composition	activation energy of diffusion (experimental) [kJ/mol]
Zr (Im-3m, polycrystal, β, for Ta, 1173 to 1473 K)	113
Fe (γ, 0.2-0.7% C, for C, 1273 to 1473 K)	132
KCl (for Bi, 670 to 950 K)	94
Ni (fcc, for Ni, 1173 to 1473 K)	293
Fe (Fm-3m, fcc, for Ni)	276
MgO (extrinsic, undoped crystal with Si impurity, for Cr, 1573 to 1873 K)	293
Cu0.747Zn0.253 (for Cu, 1043 to 1193 K)	150
Nb0.196Ti0.804 (polycrystal, for Nb, 1223 to 1784 K)	198
Re (for N, 1573 to 2173 K)	154
TiC0.97 (Fm-3m, rock-salt, for Ti)	740
Zn (for Zn)	95
UO2 (for Xe, 1073 to 1573 K)	301
Ag0.9947Sb0.0053 (for Ag, 823 to 1173 K)	182
Fe (α, for Fe)	239
Sn (β, for Sn, in the basal plane, 450 to 493 K)	98
Fe0.8959Mn0.1041 (polycrystal, for Mn, 983 to 1573 K)	267
CaF2 (for Xe, 1213 to 1593 K)	579
SiO2 (amorphous, vitreous silica, 22Na tracer, Infrasil fused quartz, for Na, 523 to 846 K)	108
Ti (hcp, for C)	182
SiO2 (amorphous, vitreous silica, molecular diffusion, D = D0 T exp(-Q/RT), for H2O)	71
Cu0.75Sb0.25 (polycrystal, β, for Cu, 793 to 903 K)	30
Zr (α, chemical diffusion, 0.115 at.% Pu, for Pu, 973 to 1073 K)	226
Ni (self-diffusion, for Ni)	275
UO2 (Fm-3m, fluorite, low-temperature interstitialcy mechanism, stoichiometric and non-stoichiometric, for O)	112
ZrSiO4 (zircon, for Pb)	545
CoO (for Co, 1073 to 1623 K)	144
Cu0.99Si0.01 (chemical interdiffusion, for Si, 973 to 1078 K)	175
Ti (for Fe, 973 to 1123 K)	110
Ti (hcp, for C)	182
Pt (dilute, for Cu)	233
CdSe (for P, 1070 to 1270 K)	203
Ni (chemical diffusion, 0-0.93 at% Mo, for Mo, 1423 to 1673 K)	288